Experimental results

When FeCO3 (siderite) is measured, the magnetic order is antiferromagnetic.

Researchers measured CaMnO3 (orthorhombic perovskite) and found that its magnetic order is antiferromagnetic.

When CrBr3 (vacancy-ordered CdI2 type) is measured, the magnetic order is ferromagnetic.

Researchers measured BaNiF4 (BaMnF4 type) and found that its magnetic order is antiferromagnetic.